Reported measurements

Measurements on Mg2SiO4 (spinel, isotropic average from elastic moduli, 298 K) yield a transverse speed of sound of 5.78 km/s.
Measurements on CaCO3 (calcite, isotropic polycrystalline average) yield a transverse speed of sound of 3.36 km/s.
By experiment, one obtains for KMg3AlSi3O10(OH)2 (phlogopite, displacement along [010]; density 2.80 g/cm3, along [100]) a transverse speed of sound of 5.06 km/s.
Measurements on SiO2 (α, isotropic average) yield a transverse speed of sound of 4.13 km/s.